[experimental] Pt (Fm-3m, fcc): elastic constant C11 = 347 GPa
[experimental] ThRu2Si2 (80 K): elastic constant C11 = 268 GPa
[experimental] GaSb: elastic constant C11 = 88.49 GPa
[experimental] Mo (cubic, 298 K): elastic constant C11 = 460 GPa
[experimental] Mo: elastic constant C11 = 475 GPa
[experimental] GaN (P63mc, wurtzite, GaN substrate): elastic constant C11 = 373 GPa
[experimental] Zr: elastic constant C11 = 144 GPa
[experimental] DyVO4 (I41/amd, tetragonal I4_1/amd, 298 K): elastic constant C11 = 242 GPa
[experimental] La (Fm-3m, fcc, metastable fcc phase, 298 K): elastic constant C11 = 34.5 GPa
[experimental] AgCl (298 K): elastic constant C11 = 60 GPa
[experimental] GaPO4 (low-temperature form, point group 32, 298 K): elastic constant C11 = 66.58 GPa
[experimental] Li2GeO3 (293 K): elastic constant C11 = 130 GPa
[experimental] NaCl: elastic constant C11 = 49.58 GPa
[experimental] SiO2 (stishovite, 298 K): elastic constant C11 = 453 GPa
[experimental] CaO (cubic): elastic constant C11 = 224 GPa
[experimental] NaCl (Fm-3m, rocksalt, adiabatic, 200 K): elastic constant C11 = 53.3 GPa
[experimental] MgO (periclase, 298 K): elastic constant C11 = 289.2 GPa
[experimental] AlAs (F-43m, zincblende, 298 K): elastic constant C11 = 119 GPa
[experimental] CdS (P63mc, wurtzite): elastic constant C11 = 84.3 GPa
[experimental] Mg0.845Fe0.155SiO3 (bronzite (orthopyroxene), 84.5 percent MgSiO3): elastic constant C11 = 230 GPa
[experimental] LiIO3 (α, hexagonal, 293 K): elastic constant C11 = 83 GPa
[experimental] CoO (296 K): elastic constant C11 = 255.6 GPa
[experimental] Si (adiabatic, 298 K): elastic constant C11 = 165.7 GPa
[experimental] Si (Fd-3m, diamond, lightly doped, 300 K): elastic constant C11 = 165.6 GPa